{"formula": "Cr (bcc, maximum (amplitude) of incommensurate spin-density wave, for Cr)", "source": "measured", "ordered moment [μB]": 0.59}
{"formula": "ErNi0.2Cu0.8Al (P-62m, polycrystal, ZrNiAl type, field-induced ferromagnetic order, in 1.2 T applied field, for Er, 1.5 K)", "source": "measured", "ordered moment [μB]": 6.8}